Values from experiment

Researchers measured Si (donor, for Au) and found that its defect level below the conduction band is 0.76 eV.
Researchers measured Si (single acceptor, probably H at anti-bonding site of C, for carbon-hydrogen complex) and found that its defect level below the conduction band is 0.5 eV.
When Si (acceptor, substitutional, hydrogenated sample, for Rh) is measured, the defect level below the conduction band is 0.33 eV.
Researchers measured Si (donor, substitutional, for Pt) and found that its defect level below the conduction band is 0.85 eV.
When SiC (P63mc, 6H, donor, R centre, for C vacancy) is measured, the defect level below the conduction band is 1.25 eV.
Researchers measured GaP (deep donor, O0/O+ transition, P site, for O) and found that its defect level below the conduction band is 0.898 eV.
Researchers measured GaAs (film, metastable deep center, one of three levels, N-doped chloride VPE layer, for N-related complex) and found that its defect level below the conduction band is 0.41 eV.
When SiC (film, 4H, M3 peak of bistable M center, n-type, proton implanted, for C interstitial) is measured, the defect level below the conduction band is 0.75 eV.
When GaN (Fe-related level, for Fe) is measured, the defect level below the conduction band is 0.94 eV.
When InP (deep acceptor Fe2+/Fe3+, thermal activation energy, semi-insulating n-type, for Fe) is measured, the defect level below the conduction band is 0.64 eV.
When C (Fd-3m, diamond, donor, isolated N, approximate, for N) is measured, the defect level below the conduction band is 1.7 eV.
When Si (shallow donor, for Sb) is measured, the defect level below the conduction band is 0.043 eV.
Researchers measured Si (n-type, plastically deformed, broad peak stable after 900 C anneal, tentative assignment, for dislocation) and found that its defect level below the conduction band is 0.38 eV.
When GaAs (apparent activation energy of thermal electron emission, for Cr) is measured, the defect level below the conduction band is 0.84 eV.
Researchers measured SiC (P63mc, 4H, acceptor (0/-), originally assigned as double acceptor, for W) and found that its defect level below the conduction band is 0.17 eV.
When Si (donor, shallow, for As) is measured, the defect level below the conduction band is 0.054 eV.